How wide is the band gap in CuGa0.75In0.25Se2? It's 1.46 eV. The conduction band of Ga₄SnSe₇ lies around 2.55 eV above its valence band. Li₂In₂SiSe₆ is characterized by a band gap of 2.54 eV. $E_g$(SnSe0.8Te0.2) = 0.6 eV.